compound & method & density [g/cm³] \\
\hline
MgB2UO7 (Pbcm, orthorhombic) & experiment & 4.7 \\
Ga (β-Ga, 251 K) & experiment & 6.2 \\
Na2N2O2 (303 K) & experiment & 2.5 \\
ZnAl2S4 (Fd-3m, spinel, experimental density) & experiment & 3.3 \\
InAs (300 K) & experiment & 5.7 \\
K2Ca(CO3)2 (fairchieldite) & experiment & 2.5 \\
ZrSiO4 (zircon, specific gravity, non-metamict) & experiment & 4.7 \\
Hg (solid) & experiment & 14 \\